{"formula": "Ga2O3 (β, Mg-doped insulating crystal, for Fe)", "source": "measured", "defect level below the conduction band [eV]": 0.8}
{"formula": "GaAs (donor, EL2, for As antisite on Ga)", "source": "measured", "defect level below the conduction band [eV]": 0.75}
{"formula": "C (Fd-3m, diamond, deep donor, for aggregated nitrogen)", "source": "measured", "defect level below the conduction band [eV]": 4}
{"formula": "Ge (donor, optical ionisation energy, for Bi, 4.2 K)", "source": "measured", "defect level below the conduction band [eV]": 0.013}
{"formula": "NaF (thermal ionization energy of F' centre, from thermal lifetime, for F' centre (anion vacancy with two electrons))", "source": "measured", "defect level below the conduction band [eV]": 1.5}
{"formula": "RbI (donor, thermal dissociation energy W from exp(-W/2kT), additively coloured crystal, for F centre)", "source": "measured", "defect level below the conduction band [eV]": 1.3}
{"formula": "SrSi2O2N2 (electron trap, 3+/2+ transition, Sr site, for Tm)", "source": "measured", "defect level below the conduction band [eV]": 1.6}
{"formula": "SiC (film, 4H, donor, hexagonal site, sublimation-grown film, net doping 4e17 cm-3, for N)", "source": "measured", "defect level below the conduction band [eV]": 0.055}
{"formula": "ZnO (donor, Fe2+ on Zn site, approximate, uncertainty 0.05 eV, for Fe)", "source": "measured", "defect level below the conduction band [eV]": 0.24}
{"formula": "Cs2O (donor, for excess Cs)", "source": "measured", "defect level below the conduction band [eV]": 0.25}
{"formula": "Si (acceptor, 0/-, interstitial, for Mn)", "source": "measured", "defect level below the conduction band [eV]": 0.12}
{"formula": "GaAs (Cr d4 (Cr2+) charge state, optical ionization threshold to conduction band, for Cr)", "source": "measured", "defect level below the conduction band [eV]": 0.75}
{"formula": "Si (nitrogen-related level, after annealing, for N)", "source": "measured", "defect level below the conduction band [eV]": 0.5}
{"formula": "Si (approximate, charge transition disputed, for vacancy-antimony pair)", "source": "measured", "defect level below the conduction band [eV]": 0.4}
{"formula": "GaN (trap from generic Mg-related defect, not the shallow acceptor, for Mg)", "source": "measured", "defect level below the conduction band [eV]": 0.35}
{"formula": "SiC (P63mc, 4H, donor, quasi-cubic site, for N)", "source": "measured", "defect level below the conduction band [eV]": 0.1}
{"formula": "GaP (second acceptor, substitutional, for Co)", "source": "measured", "defect level below the conduction band [eV]": 0.33}
{"formula": "CdTe (donor, for Cd interstitial)", "source": "measured", "defect level below the conduction band [eV]": 0.015}
{"formula": "InP (for Cr)", "source": "measured", "defect level below the conduction band [eV]": 0.39}
{"formula": "SiC (P63mc, 4H, single donor (0/+), hexagonal and cubic sites, EH7, for C vacancy)", "source": "measured", "defect level below the conduction band [eV]": 1.5}
{"formula": "CaAl2O4 (2+ ground state, optical photoionization threshold, approximate, for Eu)", "source": "measured", "defect level below the conduction band [eV]": 3}
{"formula": "Ge (acceptor, for Co)", "source": "measured", "defect level below the conduction band [eV]": 0.31}
{"formula": "GaAs (deep level, As on Ga site, perhaps with adjacent vacancy, for As antisite (EL2))", "source": "measured", "defect level below the conduction band [eV]": 0.76}
{"formula": "Si (E-centre, electron irradiated, phosphorus-rich, for phosphorus-vacancy pair)", "source": "measured", "defect level below the conduction band [eV]": 0.44}